Reported measurements

Al2S3 | experimental | heat of fusion 55 kJ/mol
KF (Fm-3m, B1) | experimental | heat of fusion 27.2 kJ/mol